Hg3Zr
Band gap: 0 eV

Cs2HgSn3S8
Band gap: 2.72 eV